- Cd(OH)2 (P-3m1, brucite): unit cell (experimental) a = 3.47 Å
- CdS (P63mc, wurtzite): unit cell (experimental) a = 4.14 Å, c = 6.75 Å
- MgAl2O4 (spinel): unit cell (experimental) a = 8.1 Å
- YBa2Cu3O7 (orthorhombic): unit cell (experimental) b = 3.87 Å, c = 11.666 Å
- NaCa3(UO2)(CO3)3(SO4)F(H2O)10 (schröckingerite, triclinic cell): unit cell (experimental) a = 9.6 Å, b = 9.62 Å, c = 14.46 Å
- Ca2Mg4FeSbO2(Si4Be2O18) (welshite, pseudomonoclinic cell): unit cell (experimental) a = 9.68 Å, b = 14.77 Å, c = 5.14 Å
- GdSr2RuCu2O8 (powder, annealed in O2 at 1060 C for one week): unit cell (experimental) a = 3.837 Å, c = 11.57 Å
- CrN (face centred cubic): unit cell (experimental) a = 4.149 Å
- CePO4(H2O) (P6222, rhabdophane): unit cell (experimental) a = 7.055 Å, c = 6.439 Å
- PbSnS2 (SnS type): unit cell (experimental) a = 11.35 Å, b = 4.05 Å, c = 4.29 Å
- Al14P14Pt72 (P4/mmm, powder, TlAsPd5 type): unit cell (experimental) a = 3.896 Å, c = 6.818 Å
- BaAl4 (I4/mmm, BaAl4 type): unit cell (experimental) c = 11.25 Å
- CuFeS2 (powder, α-chalcopyrite, tetragonal): unit cell (experimental) a = 5.292 Å, c = 10.407 Å
- Cr (Im-3m, synthetic): unit cell (experimental) a = 2.884 Å
- Os (P63/mmc, hcp, 293 K): unit cell (experimental) a = 2.731 Å, c = 4.32 Å
- AgInSe2 (I-42d, chalcopyrite): unit cell (experimental) a = 6.104 Å